K4Sn3Se8 (orthorhombic) was studied experimentally, and its unit cell equals a = 27.766 Å.
As measured, IrP2 (arsenopyrite, 298 K) is found to have a unit cell of b = 5.791 Å.
La1.9Ca0.1CuO4 (orthorhombic Cmca) was studied experimentally, and its unit cell equals a = 5.341 Å, b = 5.359 Å, c = 13.17 Å.
As measured, K3Na(SO4)2 (P-3m1, aphthitalite) is found to have a unit cell of a = 5.66 Å, c = 7.3 Å.
As measured, Cu0.888Si0.112 (Fm-3m, fcc (A1), solubility limit of solid solution) is found to have a unit cell of a = 3.623 Å.
As measured, Tl6Si2Te6 (triclinic) is found to have a unit cell of a = 9.424 Å, b = 9.661 Å, c = 10.389 Å.
Ba2As6O11 was studied experimentally, and its unit cell equals a = 7.059 Å, b = 8.951 Å, c = 5.258 Å.
Si (powder, 295.65 K) was studied experimentally, and its unit cell equals a = 5.432 Å.
Ti was studied experimentally, and its unit cell equals a = 2.95 Å, c = 4.72 Å.
As measured, Ca2.73Na0.65K0.20Al6.31Si11.69O36(H2O)16.66 (levyne) is found to have a unit cell of a = 13.338 Å, c = 23.014 Å.
As measured, Gd1.7Pr1.15Bi0.15In0.12Ga0.65Fe4.23O12 (Ia-3d, garnet) is found to have a unit cell of a = 12.551 Å.
AgCe3GeS7 (hexagonal, along a) was studied experimentally, and its unit cell equals a = 10.13 Å.